Measured properties

HgBa2CaCu2O6 (P4/mmm, powder, Hg-1212) | measured | unit cell a = 3.862 Å, c = 12.707 Å
CoZnSnO4 (Fd-3m, spinel) | measured | unit cell a = 8.646 Å
Pu (powder, α, enriched to 99.9% 242Pu, 80 K) | measured | unit cell a = 6.121 Å, b = 4.773 Å, c = 10.883 Å
La(OH)3 (P63/m, hexagonal) | measured | unit cell a = 6.528 Å, c = 3.858 Å